| compound | band gap [eV], measured |
|---|---|
| Cu2CdGeS4 (orthorhombic) | 2.0 |
| KPb2Br5 (P21/c, monoclinic) | 4.1 |
| InP (direct, extrapolated to 0 K by Varshni fit, photoreflectance, 0 K) | 1.4 |
| BiTeBr (indirect, absorption edge, 295 K) | 0.5 |